Measured properties

Measurements on Li3BN2 (P42212, α, mean over coordination shell, for B-N) yield a bond length of 1.34 Å.

By experiment, one obtains for Na4Np12F46O3 (P63/mmc, for Np-F) a bond length of 2.282 Å.

By experiment, one obtains for MgSiN2 (Pna21, wurtzite-related, mean of 4 bonds, for Mg-N) a bond length of 2.09 Å.

By experiment, one obtains for V3As2 (P4/m, shortest, for V-As) a bond length of 2.43 Å.

By experiment, one obtains for ZrI4 (β, shortest of the inequivalent bonds, for Zr-I) a bond length of 2.694 Å.

By experiment, one obtains for MnS (γ, wurtzite, for Mn-S) a bond length of 2.41 Å.

Measurements on La (Fm-3m, β, fcc, for La-La, 773 K) yield a bond length of 3.75 Å.

By experiment, one obtains for NaMn(H2PO3)3(H2O) (Pbca, shortest P-O bond, for P-O) a bond length of 1.494 Å.